{"formula": "Ba2NiReO6 (perovskite)", "source": "lab-measured", "magnetic order": "ferromagnetic"}